{"formula": "ZnS (sphalerite, isothermal)", "source": "measured", "pressure derivative of the bulk modulus": 4.49}
{"formula": "Cu (Rydberg-Vinet fit, updated ruby pressure scale, 300 K)", "source": "measured", "pressure derivative of the bulk modulus": 5.38}
{"formula": "Pd (Fm-3m, isothermal)", "source": "measured", "pressure derivative of the bulk modulus": 5.3}
{"formula": "AlSb", "source": "measured", "pressure derivative of the bulk modulus": 4.6}